Laboratory data

Measurements on MoCl4 (P-31c, approximate, Curie-Weiss fit, for Mo) yield an effective paramagnetic moment of 2.4 μB. By experiment, one obtains for K2PbCo(NO2)6 (low-spin, for Co) an effective paramagnetic moment of 1.8 μB.